Measurements on Cu2GeS3 yield a melting point of 948 °C.
By experiment, one obtains for PrB6 (cubic, CsCl type) a melting point of 2610 °C.
Measurements on ScRe2 (P63/mmc, MgZn2 type) yield a melting point of 2035 °C.
Measurements on Cu (approximate) yield a melting point of 1090 °C.